Experimental results

Measurements on FeS2 (298 K) yield a standard entropy of 53.14 J/(mol K).
By experiment, one obtains for Ba (298 K) a standard entropy of 62.8 J/(mol K).
Measurements on Ca3P2 (298 K) yield a standard entropy of 123.8 J/(mol K).
By experiment, one obtains for NiSO4(H2O)6 (α, 298 K) a standard entropy of 334.5 J/(mol K).
By experiment, one obtains for CaSO4 (anhydrite) a standard entropy of 105.7 J/(mol K).
Measurements on Fe3C (Pnma, cementite, 298 K) yield a standard entropy of 104.4 J/(mol K).
Measurements on Bi (trigonal) yield a standard entropy of 57 J/(mol K).
By experiment, one obtains for MoO2 (298 K) a standard entropy of 49.97 J/(mol K).